The band gap is 2.5 eV for arsenic monosulfide (As4S4) and 2.07 eV for La4InSbS9.